Laboratory data

MgSiO3 (perovskite (orthorhombic), 298 K) | experimental | density 4.108 g/cm³